Values from experiment

Q: What monoclinic angle β has been measured for Na0.9K0.1NbO3 (powder, Q, distorted perovskite)?
A: 91 °.

Task: give the experimental result for Co2As2O7 (powder, β, thortveitite type, β-form, not the room-temperature α-form).
Answer: monoclinic angle β 104 °

Q: What monoclinic angle β has been measured for HgO2 (α)?
A: 108 °.

Task: give the experimental result for Cs6W5P2O23(H2O)7.5 (173 K).
Answer: monoclinic angle β 99 °

Task: give the experimental result for CaFe(SiO3)2 (hedenbergite, diopside type).
Answer: monoclinic angle β 104 °

Task: give the experimental result for KSbS2.
Answer: monoclinic angle β 122 °

Q: What monoclinic angle β has been measured for NiP2 (NiP2 type, monoclinic)?
A: 126 °.

Q: What monoclinic angle β has been measured for AlPO4(H2O)2 (metavariscite, P21/n setting)?
A: 90 °.